Experimental results

- FeSO4(H2O) (powder, szomolnokite, 57Fe-enriched, 298 K): monoclinic angle β (experimental) 119 °
- Se3.7S4.3 (γ-sulphur type): monoclinic angle β (experimental) 124 °